Laboratory data

| formula | defect level above the valence band [eV], experimental |
|---|---|
| Si (double acceptor, second electron accepted, for Zn) | 0.55 |
| CdTe (double donor, Te_Cd2+, Te on Cd site, for Te antisite) | 0.74 |
| ZnS (second acceptor level (=/-) of double acceptor, for Zn vacancy) | 1.1 |
| Ge (acceptor, for Pt) | 0.67 |
| Ge (acceptor, for In, 50 to 100 K) | 0.011 |
| Ge (acceptor, lowest of three substitutional Cu levels, for Cu) | 0.04 |
| Si (acceptor, substitutional, ionization energy, for B) | 0.045 |
| Si (double acceptor, first ionization level, for Zn) | 0.31 |
| InSb (acceptor, higher of two levels, for Cu) | 0.056 |
| Si (for B) | 0.044 |
| ZnS (singly charged V_Zn-, acceptor, for Zn vacancy) | 0.6 |
| GaP (acceptor, Fe3+/Fe2+ transition, approximate photoionisation threshold, for Fe, 300 K) | 0.7 |